Reported measurements

compound	density (experimental) [g/cm³]
Cd3As2 (tetragonal)	6.21
BaGa2Se4 (Cccm, SrAl2Se4 type, directly measured density)	4.78